Measurements on TiRe (Im-3m, bcc, disordered solid solution, nearly 50 at.% Re) yield a unit cell of a = 3.104 Å. By experiment, one obtains for WP (MnP type) a unit cell of a = 5.731 Å, b = 3.248 Å, c = 6.227 Å. Measurements on La2O3 (Ia-3, C-type (cubic Mn2O3 type)) yield a unit cell of a = 11.4 Å. By experiment, one obtains for Zr (Im-3m, β, bcc, high-temperature phase, above 852 °C) a unit cell of a = 3.61 Å. Measurements on RuSe3Cl9 (tetragonal) yield a unit cell of a = 6.44 Å, b = 6.44 Å, c = 9.62 Å. Measurements on MoNbTaW (bcc) yield a unit cell of a = 3.213 Å. By experiment, one obtains for Ag3AuTe2 (I4132, petzite (cubic), natural specimen, 298 K) a unit cell of a = 10.38 Å. By experiment, one obtains for CoNH4PO4(H2O) a unit cell of b = 8.85 Å, c = 4.805 Å.